Values from experiment

| formula | bond length [Å], experimental |
|---|---|
| Hf6Fe16Si7 (Fm-3m, powder, Mg6Cu16Si7 type, for Hf-Fe) | 2.8 |
| Pr (hexagonal, for Pr-Pr, 298 K) | 3.6 |
| Ni2SiO4 (Pnma, olivine, mean over the tetrahedron, for Si-O) | 1.6 |
| MoO3 (α, orthorhombic, third of five distinct Mo-O bonds in distorted octahedron, occurs twice, for Mo-O) | 1.9 |
| LaOI (P4/nmm, PbFCl type, for La-O) | 2.4 |
| Y3Ga5O12 (Ia-3d, garnet, shorter of two Y-O distances, for Y-O) | 2.3 |
| (NbSe4)10I3 (P4/mcc, tetragonal, iodine on 00z axis, four Se neighbours, for I-Se) | 3.3 |
| GdPt2Si2 (I4/mmm, ThCr2Si2 type, for Pt-Si) | 2.4 |
| Mn3Al2Si3O12 (Ia-3d, garnet, X site, shorter of two sets of four, for Mn-O) | 2.2 |
| C (monolayer, graphene, for C-C) | 1.4 |
| Li4GeO4 (orthorhombic, mean over larger, distorted LiO4 tetrahedron, for Li-O) | 2 |
| Na5Al3F14 (chiolite, average, first of two values listed, for Al-F) | 1.9 |
| LiFe(WO4)2 (C2/c, shortest of six distances, for Fe-O) | 1.8 |
| NH4Co(NH3)2(NO2)4 (to ammine nitrogen, trans-diammine, for Co-N) | 2 |
| HCl (Fm-3m, β, face-centred cubic, deuterated (DCl), for D-Cl, 118.5 K) | 1.2 |
| CsMnF3 (Mn(1) site, six equal bonds, for Mn-F) | 2.1 |
| As2Se3 (amorphous, for As-Se) | 2.4 |
| CuPbAsS3 (seligmannite, second of 4 bonds, for Cu-S) | 2.3 |
| CaPdF4 (I4/mcm, KBrF4 type, for Pd-F) | 2 |
| AgBr (for Ag-Br) | 2.9 |
| NH4H2AsO4 (I, for As-O) | 1.7 |
| K3Ti8O17 (C2/m, shortest Ti-O, Ti(2)-O(2), for Ti-O) | 1.7 |
| Mn7(OH)8(AsO4)2 (allactite, Mn(1) site, to hydroxyl, shortest, for Mn-O) | 2.3 |
| (NH4)2Cu(SO4)2(H2O)6 (shortest of three Cu-OH2 distances, for Cu-O, 298 K) | 2 |
| FeTe (P63/mmc, NiAs type, for Fe-Te) | 2.6 |
| NaNH4SeO4(H2O)2 (II, Se(I)-O1, for Se-O, 148 K) | 1.6 |
| CoUC2 (P4/nmm, for C-C) | 1.5 |
| PrBa2Cu3O7 (Pmmm, orthorhombic, Cu(2)-O(2) in-plane bond, for Cu-O) | 2 |
| C (graphite β, rhombohedral, for C-C) | 1.4 |
| C (graphite, for C-C, in the basal plane) | 1.4 |
| Na1.67Mg0.67Al10.33O17 (β″-alumina, Al(3)-O(3), octahedral site, for Al-O) | 1.8 |
| AlAs (F-43m, zincblende, from lattice constant, for Al-As, 291 K) | 2.5 |